By experiment, one obtains for Ba(Tm0.5Nb0.5)O3 (perovskite-type) a density of 7.1 g/cm³.
By experiment, one obtains for CaAl2Si7O18(H2O)6 (heulandite, approximate, natural mineral) a density of 2.2 g/cm³.
By experiment, one obtains for Ag2SO3 (P21/c) a density of 5.4 g/cm³.
By experiment, one obtains for ZnGa2Se4 a density of 5.2 g/cm³.
Measurements on Ta (given as specific gravity) yield a density of 17 g/cm³.
Measurements on Mn3Si (Im-3m, cubic) yield a density of 7 g/cm³.
Measurements on Al2O3 (at 273 or 293 K) yield a density of 4 g/cm³.
By experiment, one obtains for AuCN (293 K) a density of 7.1 g/cm³.
Measurements on KBF4 (Pnma, orthorhombic) yield a density of 2.5 g/cm³.
By experiment, one obtains for Dy2Mo7O24(H2O)8 a density of 3.7 g/cm³.
Measurements on LiCoO2 (R-3m, α-NaFeO2 type, theoretical (X-ray) density) yield a density of 5.1 g/cm³.
Measurements on CaHPO4(H2O)2 (C2/c, brushite) yield a density of 2.3 g/cm³.
Measurements on NbC (298 K) yield a density of 7.8 g/cm³.
Measurements on (BrF2)2GeF6 (monoclinic, X-ray density) yield a density of 3.5 g/cm³.
Measurements on Pb2NbO2(SeO3)2Cl (monoclinic, calculated from X-ray cell) yield a density of 6 g/cm³.
By experiment, one obtains for KClO3 a density of 2.4 g/cm³.